Values from experiment

| compound | formation enthalpy [kJ/mol], experimental |
|---|---|
| WCl2 (298 K) | -250.8 |
| GaS (298 K) | -209.2 |
| AgI (hexagonal, 298 K) | -62 |
| Ca2(Al2Si)O7 (gehlenite, 298 K) | -3980 |
| ThC (298 K) | -125.6 |
| Ag2SO4 (Fddd, orthorhombic, 298 K) | -715.9 |
| PbO2 (tetragonal, 298 K) | -274.5 |
| C (diamond, 298 K) | 2.07 |
| RbO2 (tetragonal CaC2 type, 298 K) | -285 |
| Bi2O3 | -573.9 |
| MnCl2 (hexagonal, 298 K) | -481.2 |
| WCl6 (α, 298.15 K) | -593.71 |
| NiSO4(H2O)6 (α, green, tetragonal, 298 K) | -2682.8 |
| Ga(OH)3 (298 K) | -964 |
| PbCl2(NH3)2 | -544.8 |
| V2O3 (R-3c, 298 K) | -1213 |